Experimental results

compound & method & melting point [°C] \\
\hline
P4S7 & experiment & 312 \\
Pb4La2O7 (congruent) & experiment & 1225 \\
Nb2C (hexagonal) & experiment & 3090 \\
LaSi2 (tetragonal) & experiment & 1520 \\